Table 1. Band gap of some solids
Material	$E_g$ (eV)
CaIr2	0
Mo7Ir3	0
KC6	0
KPb2Br5	4.12